## Sr2IrO4 (I41/acd, polycrystal, canted antiferromagnetic ordering, approximate)
Lab-measured results
Néel temperature: 240 K

## ErBa2Cu3O6.5 (Er moment ordering, superconducting sample, oxygen content approximate)
Lab-measured results
Néel temperature: 0.53 K

## TiCl2
Lab-measured results
Néel temperature: 85 K

## RbMnCl3(H2O)2 (α)
Lab-measured results
Néel temperature: 4.56 K

## SmTi2Al20 (Fd-3m, CeCr2Al20 type, zero field, lambda-type peak)
Lab-measured results
Néel temperature: 6.5 K

## Fe0.25NbS2
Lab-measured results
Néel temperature: 138 K

## Sm (R-3m, Sm-type (nine-layer), ordering of hexagonal sites)
Lab-measured results
Néel temperature: 106 K

## Mn2N
Lab-measured results
Néel temperature: 301 K